Measured properties

Task: give the experimental result for BeAl2O4 (alexandrite, Cr-doped laser crystal).
Answer: thermal conductivity 23 W/(m K)

Task: give the experimental result for Zr0.84Y0.16O1.92 (699.8 K).
Answer: thermal conductivity 1.6 W/(m K)

Task: give the experimental result for Cu (RRR=300, 80 K).
Answer: thermal conductivity 551 W/(m K)

Q: What thermal conductivity has been measured for Al2O3 (ceramic, 99.9% alumina, transparent grade, 293 K)?
A: 40 W/(m K).

Task: give the experimental result for Al6Si2O13 (ceramic, mullite, 293 K).
Answer: thermal conductivity 6.1 W/(m K)

Q: What thermal conductivity has been measured for PbTe (n-type, 300 K)?
A: 2.5 W/(m K).

Task: give the experimental result for ThO2 (Fm-3m, fluorite, 403 K).
Answer: thermal conductivity 9.2 W/(m K)

Q: What thermal conductivity has been measured for SiO2 (amorphous, film, PECVD, 520 nm thick, 2190 kg/m3, 300 K)?
A: 1 W/(m K).

Q: What thermal conductivity has been measured for Al2O3 (ceramic, 99.9% alumina, ivory grade, 1073 K)?
A: 6.3 W/(m K).

Q: What thermal conductivity has been measured for Ca2Mg5Si8O22(OH)2 (polycrystal, tremolite, average over crystal orientations, 298 K)?
A: 4.1 W/(m K).

Task: give the experimental result for Ni (99.2% pure, 673.15 K).
Answer: thermal conductivity 52 W/(m K)

Task: give the experimental result for Al22.667O28N4 (ALON, typical composition x = 1, 300 K).
Answer: thermal conductivity 13 W/(m K)

Task: give the experimental result for ZnS (FLIR grade, 300 K).
Answer: thermal conductivity 19 W/(m K)

Q: What thermal conductivity has been measured for Al (273 K)?
A: 232 W/(m K).

Q: What thermal conductivity has been measured for Al2O3 (ceramic, typical substrate value)?
A: 20 W/(m K).

Q: What thermal conductivity has been measured for Al2O3 (ceramic, engineering ceramic, density 3.8 g/cm3)?
A: 34 W/(m K).

Q: What thermal conductivity has been measured for SiC (ceramic, pressureless sintered, 3.2 g/cm3)?
A: 84 W/(m K).

Q: What thermal conductivity has been measured for Pb?
A: 35 W/(m K).

Q: What thermal conductivity has been measured for TaC (278 K)?
A: 14 W/(m K).

Q: What thermal conductivity has been measured for CaLa2S4 (cubic, 300 K)?
A: 1.7 W/(m K).

Task: give the experimental result for Ag0.015Sn0.985Se (polycrystal, p-type, 773 K).
Answer: thermal conductivity 0.3 W/(m K)